Pd3HgTe3 (at 589 nm, temagamite, R1) was studied experimentally, and its reflectance equals 54.2 %.
As measured, PbO (β (massicotite), in air, visible light, rounded) is found to have a reflectance of 20 %.
As measured, FeCr2O4 (chromite, approximate, visible light) is found to have a reflectance of 12 %.
As measured, Sb2AsS2 (at 440 nm, pääkkönenite, R2, polished section, higher of two polarisations) is found to have a reflectance of 52.1 %.
Fe (at 8000 nm) was studied experimentally, and its reflectance equals 94 %.
As measured, Os (at 488 nm) is found to have a reflectance of 54 %.
SnO2 (at 370 nm, cassiterite, mean over natural grains, unpolarised light) was studied experimentally, and its reflectance equals 13 %.
As measured, Zn (at 460 nm, mechanically polished) is found to have a reflectance of 84 %.
As measured, PbAs2S4 (P21/c, at 580 nm, sartorite, R1, polished section) is found to have a reflectance of 33 %.
As measured, Mo (at 10600 nm) is found to have a reflectance of 94.5 %.
As measured, Ag3AsS3 (at 700 nm, proustite, minimum) is found to have a reflectance of 25 %.
Be (P63/mmc, at 10600 nm, hcp) was studied experimentally, and its reflectance equals 98 %.
CuBiS2 (Pnma, at 700 nm, emplectite, R2, higher polarised reflectance) was studied experimentally, and its reflectance equals 38 %.
Cu3AsS4 (I-42m, at 400 nm, luzonite, mean over grains, unpolarised, natural mineral) was studied experimentally, and its reflectance equals 27.5 %.
W (at 600 nm, polished surface, 293 K) was studied experimentally, and its reflectance equals 48 %.
PbBi2S4 (Pnma, at 700 nm, galenobismutite, R2, polished section) was studied experimentally, and its reflectance equals 47.1 %.